Values from experiment

composition	effective paramagnetic moment (experimental) [μB]
NiCl2 (fit above 540 K, for Ni)	3.47
TbCo1.92B2 (for Tb)	9.6
CrSO4(H2O)5 (for Cr, 95 K)	4.98
KO3 (per O3- radical anion, 250 K)	1.74